## AlCl3 (298 K)
Experimental results
formation enthalpy: -167.4 kcal/mol

## Ta2Si (298 K)
Experimental results
formation enthalpy: -29.3 kcal/mol

## BaSi2O5 (298 K)
Experimental results
formation enthalpy: -585.5 kcal/mol

## FeSi2.33 (α-lebeauite, 298 K)
Experimental results
formation enthalpy: -14 kcal/mol

## MgWO4 (298 K)
Experimental results
formation enthalpy: -366.3 kcal/mol

## Rb2S
Experimental results
formation enthalpy: -88 kcal/mol

## Hg2NOH
Experimental results
formation enthalpy: 2.5 kcal/mol

## Ca3(PO4)2 (low-temperature (SOL-A), 298 K)
Experimental results
formation enthalpy: -984 kcal/mol